Experimental results

composition	thermal conductivity (experimental) [W/(cm K)]
CdTe (298 K)	0.071
Ag (high-purity, 300 K)	4.29
Al2O3 (specimen density and purity not shown, 1553.2 K)	0.0502
Al (purity at least 99.9%, 80 K)	4